Reported measurements

| composition | density [g/cm³], experimental |
|---|---|
| Ca6Al2(SO4)3(OH)12(H2O)26 (ettringite, given as specific gravity) | 1.8 |
| HgS (cinnabar, given as specific gravity, 298 K) | 8.09 |
| Cu3Al4(PO4)2(OH)12(H2O)2 (sieleckiite, monoclinic) | 3.041 |
| As2S3 (P21/c, orpiment, from X-ray cell) | 3.49 |
| KCl (Fm-3m, NaCl structure) | 1.9865 |
| Ca3(PO4)2 (given as specific gravity) | 3.14 |
| Mg3Si2O5(OH)4 (Cm, lizardite) | 2.653 |
| AgAlGe4S10 (calculated from X-ray cell, 200 K) | 3.204 |
| NiAs (P63/mmc, niccolite, calculated from X-ray cell) | 7.834 |
| As (crystalline, 287 K) | 5.73 |
| P (red III, poorly crystalline) | 2.31 |
| PbS (galena, given as specific gravity) | 7.6 |
| (CaO)2(Al2O3)(H2O)8 (β) | 1.98 |
| NH4HF2 (solid) | 1.51 |
| CoGe2 (face-centered orthorhombic) | 7.5 |
| Ce2(SO4)3(H2O)8 (298 K) | 2.886 |
| TiB2 (pore-free) | 4.5 |
| SiC (cubic) | 3.21 |
| Ge0.4Na0.6Sb0.6Te1.6 (cubic, X-ray density, metastable, quenched) | 5.53 |
| CsI (Pm-3m, CsCl type, Na-doped) | 4.51 |
| Mn(IO3)2 (hexagonal, 298 K) | 4.9 |
| (NH4)2HPO4 (printed as specific gravity) | 1.62 |
| KZr2(PO4)3 (R-3c) | 3.23 |
| Yb (298 K) | 6.98 |
| Na4P2O6(H2O)10 (monoclinic) | 1.823 |
| Pb3TeO4I2 (powder, tetragonal) | 7.73 |
| FeOOH (goethite) | 4.28 |
| Mg2(CO3)(OH)2(H2O)3 (C2, artinite) | 2 |
| KHSO4 (293 K) | 2.4 |
| La0.8Sr0.2FeO3 (Pnma, ceramic, orthorhombic perovskite, 298 K) | 6.42 |
| Cu2S (given as specific gravity) | 5.8 |
| H10Mn8Si7O27 (bementite) | 2.981 |